Laboratory data

U2N2P (hexagonal) | lab-measured | Néel temperature 370 K
GdAlO3 | lab-measured | Néel temperature 3.876 K